- Cs3NdI6: melting point (measured) 966 K